Laboratory data

SiC (ceramic, mean up to 1100 C, sintered with Al2O3 additive) was studied experimentally, and its linear thermal expansion coefficient equals 4.8 10⁻⁶/K.
As measured, CdS (hexagonal, in the basal plane, 77 to 298 K) is found to have a linear thermal expansion coefficient of 4 10⁻⁶/K.
Mg(OH)2 (P-3m1, brucite, CdI2 type, in the basal plane) was studied experimentally, and its linear thermal expansion coefficient equals 11 10⁻⁶/K.
As measured, KBr (Fm-3m, rocksalt, 293 K) is found to have a linear thermal expansion coefficient of 39 10⁻⁶/K.
C (diamond) was studied experimentally, and its linear thermal expansion coefficient equals 1.2 10⁻⁶/K.
CaZrO3 (mean) was studied experimentally, and its linear thermal expansion coefficient equals 10.5 10⁻⁶/K.
NbC0.82 (cubic, 298 to 1273 K) was studied experimentally, and its linear thermal expansion coefficient equals 6.88 10⁻⁶/K.
As measured, Ba0.5Sr0.5Co0.8Fe0.2O3 (ceramic, perovskite, oxygen-deficient (O3-δ), includes expansion from oxygen loss, 673 to 1173 K) is found to have a linear thermal expansion coefficient of 23.2 10⁻⁶/K.
As measured, La2Te3 (293 to 573 K) is found to have a linear thermal expansion coefficient of 19.6 10⁻⁶/K.
KCl (sylvite, 298 K) was studied experimentally, and its linear thermal expansion coefficient equals 33.7 10⁻⁶/K.
As measured, V2AlC (211 MAX phase, along c) is found to have a linear thermal expansion coefficient of 10 10⁻⁶/K.
As measured, ZrSiO4 (I41/amd, ceramic, zircon, mean up to 1000 C) is found to have a linear thermal expansion coefficient of 4.6 10⁻⁶/K.